| formula | unit cell, measured |
|---|---|
| UTl3 (Pm-3m, AuCu3 type) | a = 4.688 Å |